Laboratory data

Researchers measured Cu (800 K) and found that its density is 8.701 g/cm³.
Researchers measured KCl (specific gravity) and found that its density is 1.95 g/cm³.
When AlSb (F-43m, zincblende) is measured, the density is 4.2 g/cm³.
Researchers measured Se (monoclinic) and found that its density is 4.42 g/cm³.
When Cu3SbSe4 (disordered zincblende, high-temperature phase, above 688 K) is measured, the density is 5.94 g/cm³.
Researchers measured Ca4Al2O6(SO4)(H2O)12 (monosulfate AFm) and found that its density is 1.99 g/cm³.
When FeCO3 (siderite, specific gravity, natural mineral, 298 K) is measured, the density is 3.96 g/cm³.
When C (graphite, HOPG) is measured, the density is 2.3 g/cm³.
When Fe (given as specific gravity) is measured, the density is 7.86 g/cm³.
Researchers measured K3CoF6 and found that its density is 3.11 g/cm³.
When RbF (Fm-3m, polycrystal, rock salt) is measured, the density is 3.843 g/cm³.
Researchers measured NaMgF3 (orthorhombic perovskite (neighborite)) and found that its density is 3.06 g/cm³.